| compound | Poisson's ratio, lab-measured |
|---|---|
| Cu (isotropic solid, 298 K) | 0.33 |
| Ta (bcc) | 0.35 |
| Zn (hcp) | 0.25 |
| Ca5(PO4)3F (powder, apatite, natural mineral, isotropic compact, extrapolated from high pressure to full density) | 0.28 |
| SiC (ceramic, hot pressed) | 0.16 |
| Mg2Al4Si5O18 (ceramic, cordierite, density 2.3 g/cm3, not fully dense) | 0.21 |
| GaAs (along [100]) | 0.31 |
| GaN (film, biaxial strain in (0001) plane, films on AlN/SiC) | 0.18 |
| Ca0.07Ba0.23Co3.95Ni0.05Sb12 (Im-3, polycrystal, filled skutterudite, 96% dense, ball milled and hot pressed, 298 K) | 0.22 |
| CaTiO3 (perovskite) | 0.25 |
| Cu (isotropic) | 0.34 |
| SiO2 (amorphous, isotropic solid, 298 K) | 0.2 |
| Dy | 0.245 |
| Si (orthotropic component zx, z normal to wafer) | 0.28 |
| Th | 0.27 |
| MnF2 (P42/mnm, rutile, Hill average of single-crystal constants, 293 K) | 0.349 |